According to lab measurements, Ag has a bulk plasmon energy of 3.9 eV.

In the laboratory, Se (crystalline) shows a bulk plasmon energy of 17.1 eV.

In the laboratory, BN (amorphous) shows a bulk plasmon energy of 24 eV.

In the laboratory, TiH1.97 (powder, ε (tetragonal)) shows a bulk plasmon energy of 20.8 eV.

In the laboratory, Nb (lower of two volume plasmons) shows a bulk plasmon energy of 9.9 eV.

According to lab measurements, Al (film, discrete energy loss in transmission through foil) has a bulk plasmon energy of 14.7 eV.

In the laboratory, Al (film, 5 Å Al deposited on cleaved CdSe) shows a bulk plasmon energy of 15.2 eV.

According to lab measurements, SiN0.87 (amorphous, film, hydrogenated a-SiNx:H, about 2.5e22 H per cm3) has a bulk plasmon energy of 20.57 eV.

According to lab measurements, Tb has a bulk plasmon energy of 13.3 eV.

In the laboratory, MgH2 shows a bulk plasmon energy of 14.2 eV.

In the laboratory, Si (crystalline) shows a bulk plasmon energy of 16.7 eV.

In the laboratory, SnS (bulk, experimental plasma frequency) shows a bulk plasmon energy of 16.22 eV.

In the laboratory, GaAs (298 K) shows a bulk plasmon energy of 15.5 eV.

In the laboratory, Be (film, from light emission of electron-bombarded thin film, not energy loss) shows a bulk plasmon energy of 18.1 eV.

In the laboratory, Ba (averaged over plasmon momenta, slightly above long-wavelength limit) shows a bulk plasmon energy of 6.5 eV.

In the laboratory, InSb (approximate peak position, 0.8 eV resolution) shows a bulk plasmon energy of 14 eV.